[lab-measured] Fe (Im-3m, alpha, bcc, 293 K): density = 7.874 g/cm³
[lab-measured] SrCO3 (Pnma, strontianite, specific gravity, pure): density = 3.76 g/cm³
[lab-measured] CaMgSi2O6 (diopside, specific gravity of gem mineral): density = 3.29 g/cm³
[lab-measured] Mg3Si2O5(OH)4 (lizardite, average specific gravity of natural mineral): density = 2.57 g/cm³
[lab-measured] WO2Cl2 (Immm): density = 4.586 g/cm³
[lab-measured] Rb2Pr(NO3)5(H2O)4 (monoclinic): density = 2.5 g/cm³
[lab-measured] K2Cr2O7 (P-1, α): density = 2.69 g/cm³
[lab-measured] CsCdDyTe3 (orthorhombic, calculated from X-ray cell): density = 5.956 g/cm³
[lab-measured] CoSO3(H2O)6 (R3): density = 2.011 g/cm³
[lab-measured] (NH4)2Mo2O7 (298 K): density = 3.1 g/cm³
[lab-measured] Co0.436Pd0.564 (composition converted from weight percent, 293 K): density = 10.7 g/cm³
[lab-measured] AgCl (Fm-3m, cerargyrite): density = 5.556 g/cm³
[lab-measured] Pu3Si2 (tetragonal): density = 11.33 g/cm³
[lab-measured] Mg2SiO4 (Pnma, olivine, bulk density of crystal, 298 K): density = 3.224 g/cm³
[lab-measured] Pb6Sn2FeSb2S14 (potosiite): density = 6.2 g/cm³
[lab-measured] Al3(UO2)4(PO4)4(OH)5(H2O)5 (triangulite, triclinic, calculated from X-ray cell): density = 3.68 g/cm³
[lab-measured] Al6Si2O13 (Pbam, mullite): density = 3.2 g/cm³
[lab-measured] Al0.67((UO2)(PO4))2(H2O)15.5 (triclinic, calculated from X-ray cell): density = 2.61 g/cm³
[lab-measured] S (rhombic (orthorhombic)): density = 2.07 g/cm³
[lab-measured] Mg2(B6O7(OH)6)2(H2O)9 (R-3c, macallisterite, directly measured, not X-ray density): density = 1.868 g/cm³
[lab-measured] VO0.85 (Fm-3m, NaCl type, 37.0% total lattice vacancies): density = 5.736 g/cm³
[lab-measured] Zn (polycrystal, commercial purity, cold rolled, 293 K): density = 7.14 g/cm³
[lab-measured] Se (gray trigonal, printed as specific gravity): density = 4.8 g/cm³
[lab-measured] SnO2 (P42/mnm, cassiterite, X-ray density from lattice constants): density = 6.995 g/cm³